Measured properties

As measured, Fe2B (body-centered tetragonal, 373 to 1073 K) is found to have a linear thermal expansion coefficient of 9.2 10⁻⁶/K.
Ni (bulk, 300 K) was studied experimentally, and its linear thermal expansion coefficient equals 13 10⁻⁶/K.
VAl11 was studied experimentally, and its linear thermal expansion coefficient equals 18 10⁻⁶/K.
As measured, Si (rounded value) is found to have a linear thermal expansion coefficient of 3 10⁻⁶/K.
As measured, Pb0.7Ca0.3TiO3 (ceramic, tetragonal) is found to have a linear thermal expansion coefficient of -8.5 10⁻⁶/K.
As measured, Nb (291 to 1073 K) is found to have a linear thermal expansion coefficient of 7.8 10⁻⁶/K.
Fe was studied experimentally, and its linear thermal expansion coefficient equals 13 10⁻⁶/K.
As measured, NH4H2PO4 (along c, 213 to 353 K) is found to have a linear thermal expansion coefficient of 5.3 10⁻⁶/K.
As measured, Ge (cubic, 298 K) is found to have a linear thermal expansion coefficient of 5.9 10⁻⁶/K.
As measured, Ti (273 to 373 K) is found to have a linear thermal expansion coefficient of 8.4 10⁻⁶/K.
UN (1000 K) was studied experimentally, and its linear thermal expansion coefficient equals 8.8 10⁻⁶/K.
AgCl (473 K) was studied experimentally, and its linear thermal expansion coefficient equals 35 10⁻⁶/K.
CaCO3 (R-3c, calcite, average coefficient, along c) was studied experimentally, and its linear thermal expansion coefficient equals 25 10⁻⁶/K.
As measured, Pu (average over crystal axes, 750 K) is found to have a linear thermal expansion coefficient of -16 10⁻⁶/K.
PbZr0.95Ti0.05O3 (ceramic, 2 at.% niobia-doped, above the Curie point) was studied experimentally, and its linear thermal expansion coefficient equals 8.8 10⁻⁶/K.
As measured, WC (298 to 1673 K) is found to have a linear thermal expansion coefficient of 5.1 10⁻⁶/K.
As measured, Ge (150 K) is found to have a linear thermal expansion coefficient of 4.1 10⁻⁶/K.
ZnS (P63mc, wurtzite, 298 K) was studied experimentally, and its linear thermal expansion coefficient equals 5 10⁻⁶/K.
SiC (P63mc, 6H) was studied experimentally, and its linear thermal expansion coefficient equals 4.3 10⁻⁶/K.
Gd (P63/mmc, α, hcp, along c, 373 K) was studied experimentally, and its linear thermal expansion coefficient equals 10 10⁻⁶/K.
GaAs (F-43m, zincblende, 300 K) was studied experimentally, and its linear thermal expansion coefficient equals 5.8 10⁻⁶/K.
Al (stranded conductor wire, commercial-purity metal) was studied experimentally, and its linear thermal expansion coefficient equals 23 10⁻⁶/K.
As measured, Al2O3 (ceramic, sintered substrate) is found to have a linear thermal expansion coefficient of 7.2 10⁻⁶/K.
As measured, (ZrO2)0.97(Y2O3)0.03 (ceramic, 3YSZ electrolyte) is found to have a linear thermal expansion coefficient of 11 10⁻⁶/K.
As measured, Co (P63/mmc, hcp, 293 K) is found to have a linear thermal expansion coefficient of 13 10⁻⁶/K.
As measured, GaN (α, in the basal plane, 300 K) is found to have a linear thermal expansion coefficient of 5 10⁻⁶/K.
As measured, Al2O3 (in the basal plane, 873 K) is found to have a linear thermal expansion coefficient of 7.8 10⁻⁶/K.
Nb2AsC (211 MAX phase, along a) was studied experimentally, and its linear thermal expansion coefficient equals 2.9 10⁻⁶/K.
NaAlSi2O6 (jadeite, d100 spacing, along a*, 297 to 1073 K) was studied experimentally, and its linear thermal expansion coefficient equals 8.2 10⁻⁶/K.
Mg2BeAl2Si6O18 (polycrystal, cordierite, hexagonal cell, crystallised from glass at 1000 C, 2 h, 295 to 1073 K) was studied experimentally, and its linear thermal expansion coefficient equals 1.9 10⁻⁶/K.
Re (298 K) was studied experimentally, and its linear thermal expansion coefficient equals 6 10⁻⁶/K.
ZrSiO4 (zircon, mean over a temperature range) was studied experimentally, and its linear thermal expansion coefficient equals 4.5 10⁻⁶/K.